composition, source, reflectance [%]
"Cr (at 600 nm, 25 deg incidence, bright metal surface, 298 K)", experimental, 63
W (at 1000 nm), experimental, 62
"CaSO4 (at 22000 nm, anhydrite, along c)", experimental, 2.5
"Rh (film, at 750 nm, freshly evaporated mirror coating)", experimental, 82.6